| formula | heat capacity [J/(mol K)], measured |
|---|---|
| Co (mean over range, 273 to 373 K) | 25 |
| Si (mean over range, 273 to 373 K) | 21 |
| CaSO4(H2O)2 (gypsum, 273 K) | 182 |
| CaTiSiO5 (298.15 K) | 139 |
| Pd (fcc) | 26 |
| B (α, 298 K) | 11 |
| Fe (approximate, commercially pure iron, 293 K) | 26 |
| SiO2 (amorphous, fused silica, 298 K) | 44 |
| NaBr (cubic, 298 K) | 51 |
| MnSO4 (298 K) | 100 |
| V (298 K) | 26 |
| Pd (face-centered cubic, 298 K) | 26 |
| Al (rounded mean value near room temperature, 298 K) | 25 |
| CaAl2SiO6 (Ca-Al pyroxene, 298 K) | 166 |
| Sc | 24 |
| CuSO4 (298.15 K) | 99 |
| Cd (mean over the range, 273 to 373 K) | 26 |
| Gd (hexagonal close-packed, 273 K) | 47 |
| Ag (commercial purity, 298 K) | 25 |
| ThO2 (cubic) | 66 |
| Na2SiO3 (Cmc21, orthorhombic, 298 K) | 112 |
| SiO2 (amorphous, fused silica, 300 K) | 45 |
| Pu (mean over 0 to 100 °C, 273 to 373 K) | 34 |
| Sn (I41/amd, white tin, 273 to 293 K) | 27 |
| CaCl2 (solidified from melt, 296 to 372 K) | 76 |
| PtTe2 (P-3m1, moncheite, 298 K) | 75 |
| LiF (Fm-3m, rock-salt, 298 K) | 42 |
| Cr2B (298 K) | 58 |
| Ru (P63/mmc, hcp, at 0 or 20 C, source inconsistent) | 24 |
| KAl3Si3O10(OH)2 (298.15 K) | 326 |
| NbC0.93 (disordered carbon vacancies, smoothed, 298.16 K) | 36 |
| K (1858 data) | 28 |